Laboratory data

As measured, K2Al2Si6O16 (298 K) is found to have a formation enthalpy of -7910 kJ/mol.